As measured, RbI (cF8) is found to have a unit cell of a = 7.34 Å.
Ca16(H2O)18.72(Be(OH)2)8Si32Al16O104 (I4/mcm, roggianite) was studied experimentally, and its unit cell equals a = 18.33 Å, c = 9.16 Å.
As measured, Na2Nb4O11 (monoclinic, C2/c) is found to have a unit cell of a = 10.84 Å, b = 6.16 Å, c = 12.74 Å.
As measured, TlI (Pm-3m, CsCl type) is found to have a unit cell of a = 4.18 Å.
NaBr (fcc, 298 K) was studied experimentally, and its unit cell equals a = 5.97 Å.
As measured, Ni2B is found to have a unit cell of a = 4.99 Å.
TlBiSe2 (R-3m) was studied experimentally, and its unit cell equals a = 4.25 Å, c = 22.3 Å.
As measured, Cu8GeSe5.1Te0.9 (trigonal, 100 K) is found to have a unit cell of a = 7.32 Å, c = 17.92 Å.
As measured, Pu (monoclinic, lower-temperature monoclinic allotrope) is found to have a unit cell of a = 6.18 Å.
As measured, SiO2 (α-moganite) is found to have a unit cell of a = 8.77 Å, b = 4.9 Å, c = 10.77 Å.
As measured, Mn2SnS4(N2H4)5 (monoclinic) is found to have a unit cell of a = 8.54 Å, b = 13.3 Å, c = 13.52 Å.
Ca2GeS4 (orthorhombic) was studied experimentally, and its unit cell equals a = 13.64 Å.
HCa2Nb3O10(H2O)0.5 (P4/mbm, Dion-Jacobson) was studied experimentally, and its unit cell equals a = 5.45 Å, c = 14.41 Å.
As measured, CaZn13 (Fm-3c, D23) is found to have a unit cell of a = 12.13 Å.
As measured, GdMnO3 (orthorhombic) is found to have a unit cell of a = 5.31 Å.
As measured, AmI2 (monoclinic) is found to have a unit cell of a = 7.68 Å, b = 8.31 Å, c = 7.92 Å.
OsAsSe (arsenopyrite type, 298 K) was studied experimentally, and its unit cell equals a = 6.1 Å.
Th2N3 (hexagonal) was studied experimentally, and its unit cell equals a = 3.87 Å, c = 6.16 Å.
As measured, ScO(OH) (α, diaspore type) is found to have a unit cell of a = 4.75 Å, b = 10.3 Å, c = 3.21 Å.
As measured, Rb(VO)(PO4) is found to have a unit cell of a = 7.87 Å, b = 7.58 Å, c = 8.38 Å.
As measured, Mn3.25Ge (Mg3Cd type, 23.8 at% Ge, annealed at 750 C for 48 h) is found to have a unit cell of a = 5.34 Å.
CoZr3 (PuBr3 (BRe3) type) was studied experimentally, and its unit cell equals a = 3.27 Å, b = 10.84 Å, c = 8.95 Å.
Cs3Ta5O14 (orthorhombic) was studied experimentally, and its unit cell equals c = 7.39 Å.
NH4ClO4 (BaSO4 type, form stable below 240 C) was studied experimentally, and its unit cell equals a = 9.2 Å, b = 5.82 Å, c = 7.45 Å.
La9.33Mg0.5Si5.5Mg0.5O26 (P63, powder, apatite) was studied experimentally, and its unit cell equals a = 9.71 Å, c = 7.16 Å.
Fe2C (P63/mmc, hexagonal, Mo2C type) was studied experimentally, and its unit cell equals a = 2.75 Å, c = 4.35 Å.
NdGaO3 (orthorhombic perovskite) was studied experimentally, and its unit cell equals a = 5.43 Å.
Ni2P (P-62m, C22) was studied experimentally, and its unit cell equals a = 5.85 Å, c = 3.37 Å.
Ge5.25Sn1.75Sb2Te10 (cubic, quenched metastable high-temperature phase) was studied experimentally, and its unit cell equals a = 6.06 Å.
NaNbO3 (phase III, orthorhombic, 803 K) was studied experimentally, and its unit cell equals a = 7.86 Å, b = 7.86 Å, c = 7.87 Å.
C12AsF6(HF) (first-stage graphite intercalation compound) was studied experimentally, and its unit cell equals c = 8 Å.
As measured, Mg4Ga4Ge3O16 (surinamite-type polytype, A2/a) is found to have a unit cell of a = 10.07 Å, b = 23.73 Å, c = 10.32 Å.